Measured properties

According to lab measurements, Y3Al5O12 (Ia-3d, garnet, 298 K) has a band gap of 6.5 eV. In the laboratory, GaAs (at low temperature) shows a band gap of 1.5 eV.